Experimental results

By experiment, one obtains for BeF2 (A, 298 K) a formation enthalpy of -245 kcal/mol.

By experiment, one obtains for TiH1.607 (298.15 K) a formation enthalpy of -27 kcal/mol.

By experiment, one obtains for CrSi (298 K) a formation enthalpy of -13 kcal/mol.

By experiment, one obtains for SnS (298 K) a formation enthalpy of -25 kcal/mol.

By experiment, one obtains for Al2O3 (298 K) a formation enthalpy of -400 kcal/mol.

Measurements on SrN6 yield a formation enthalpy of 1.7 kcal/mol.

Measurements on Sb2S3 (amorphous, orange form, 298 K) yield a formation enthalpy of -35 kcal/mol.

Measurements on UO3 (β, 298 K) yield a formation enthalpy of -293 kcal/mol.

Measurements on NaAlO2 (298 K) yield a formation enthalpy of -273 kcal/mol.

By experiment, one obtains for NbO2 (deformed rutile, third-law analysis of data at 1177-1361 K, 298.15 K) a formation enthalpy of -189 kcal/mol.

Measurements on SeO2 (298 K) yield a formation enthalpy of -56 kcal/mol.

By experiment, one obtains for Ni0.98S (amorphous, 298 K) a formation enthalpy of -20 kcal/mol.

By experiment, one obtains for YCl3(H2O)6 (298.15 K) a formation enthalpy of -691 kcal/mol.

By experiment, one obtains for GeS (crystalline, 298 K) a formation enthalpy of -18 kcal/mol.

Measurements on CaS (298 K) yield a formation enthalpy of -114 kcal/mol.

By experiment, one obtains for LaMg (298 K) a formation enthalpy of -5.7 kcal/mol.

Measurements on CrCl2(H2O)4 (298 K) yield a formation enthalpy of -384 kcal/mol.

By experiment, one obtains for NpOCl2 (298 K) a formation enthalpy of -246 kcal/mol.

Measurements on Hg(CN)2 (298 K) yield a formation enthalpy of 63 kcal/mol.

By experiment, one obtains for NaCN (298 K) a formation enthalpy of -22 kcal/mol.

Measurements on SnO2 (crystalline oxide) yield a formation enthalpy of -138 kcal/mol.

By experiment, one obtains for MoSi2 (298 K) a formation enthalpy of -31 kcal/mol.

Measurements on CrCl2(H2O)2 (298 K) yield a formation enthalpy of -237 kcal/mol.

By experiment, one obtains for ThSi (298 K) a formation enthalpy of -31 kcal/mol.